When SmB66 (thermal gap from thermoelectric power, thermoelectric power vs temperature) is measured, the band gap is 0.63 eV. When PbSe (direct, at L point, 300 K) is measured, the band gap is 0.27 eV. When GaAs (sample near liquid-helium temperature) is measured, the band gap is 1.53 eV. Researchers measured Si and found that its band gap is 1.0 eV. When CuGaSe2 (chalcopyrite) is measured, the band gap is 1.63 eV. When Rb2Fe4Se5 (direct, antiferromagnetic semiconducting phase, optical conductivity) is measured, the band gap is 0.45 eV. Researchers measured Mg0.34Zn0.66O (film, epitaxial film, 300 K) and found that its band gap is 4.0 eV. When Mo6S3Br6 (Cmcm, direct, freshly cleaved bulk crystal surface, p-type, scanning tunneling spectroscopy) is measured, the band gap is 1.64 eV. When Zn3In2S6 (E perpendicular to c, photocapacitance, in the basal plane, 295 K) is measured, the band gap is 2.76 eV. When GaAs (F-43m, zinc blende, direct) is measured, the band gap is 1.4 eV. Researchers measured Na3AgSnSe4 (monoclinic) and found that its band gap is 1.98 eV. When Cu3V2O8 (hydrothermal synthesis with PVP) is measured, the band gap is 2.28 eV. Researchers measured Ba2Ga8GeSe2S14 and found that its band gap is 2.65 eV. Researchers measured Fe2GeS4 (direct) and found that its band gap is 1.36 eV. Researchers measured SiC (P63mc, 6H, indirect, 300 K) and found that its band gap is 3.08 eV. Researchers measured Cu5FeS4 (bornite) and found that its band gap is 1.0 eV.